Laboratory data

When K2MnF6 (for Mn) is measured, the effective paramagnetic moment is 3.9 μB. When Pr2(SO4)3(H2O)8 (polycrystal, Curie-Weiss fit above about 150 K, for Pr) is measured, the effective paramagnetic moment is 3.62 μB. Researchers measured La2NiO4 (low-temperature Curie-Weiss region below 100 K, for Ni) and found that its effective paramagnetic moment is 1.8 μB. When SmS (for Sm, 298 K) is measured, the effective paramagnetic moment is 3.46 μB. Researchers measured Er (for Er) and found that its effective paramagnetic moment is 10 μB. Researchers measured Ho3Al2 (polycrystal, for Ho) and found that its effective paramagnetic moment is 11.1 μB. When MnCl2 (for Mn) is measured, the effective paramagnetic moment is 5.75 μB. When FeCl3(H2O)6 (for Fe) is measured, the effective paramagnetic moment is 5.95 μB. Researchers measured TbRh2Ge2 (for Tb) and found that its effective paramagnetic moment is 10.3 μB. When Tm (metal, paramagnetic state, for Tm) is measured, the effective paramagnetic moment is 7.6 μB. When Sm2O3 (from susceptibility at T, not Curie-Weiss fit, for Sm, 543 K) is measured, the effective paramagnetic moment is 2.14 μB. When Mn3.67Sn (P63/mmc, Ni3Sn type, for Mn) is measured, the effective paramagnetic moment is 3.58 μB. Researchers measured BaRuF6 (BaGeF6 type, for Ru) and found that its effective paramagnetic moment is 3.08 μB. Researchers measured NdFe4P12 (Im-3, filled skutterudite, for Nd) and found that its effective paramagnetic moment is 3.53 μB. Researchers measured TiBr2 (for Ti, 90 to 300 K) and found that its effective paramagnetic moment is 2.8 μB. When Ni(NH3)6Cl2 (for Ni) is measured, the effective paramagnetic moment is 2.8 μB. When CsNiO4.5 (for Ni) is measured, the effective paramagnetic moment is 2.9 μB. Researchers measured NpB4 (approximate, for Np, 80 to 140 K) and found that its effective paramagnetic moment is 1.4 μB. When MnSO4(H2O)7 (for Mn) is measured, the effective paramagnetic moment is 5.9 μB. Researchers measured TbNiSn (Pnma, for Tb) and found that its effective paramagnetic moment is 9.7 μB. Researchers measured Dy2(SO4)3(H2O)8 (from room-temperature susceptibility, Curie law without Weiss constant, for Dy, 298 K) and found that its effective paramagnetic moment is 10.6 μB. Researchers measured Fe(NH3)6Cl2 (for Fe) and found that its effective paramagnetic moment is 5.45 μB. When CeP (Fm-3m, NaCl type, for Ce) is measured, the effective paramagnetic moment is 2.66 μB. Researchers measured GdPd2Si (Pnma, Fe3C type, for Gd) and found that its effective paramagnetic moment is 8.06 μB.